PrN (cubic, theoretical density) by measurement -> density 7.49 g/cm³
Si3N4 (P31c, α, theoretical (lattice) density) by measurement -> density 3.18 g/cm³